formula & method & Seebeck coefficient [μV/K] \\
\hline
Sn (100 K) & experiment & -0.04 \\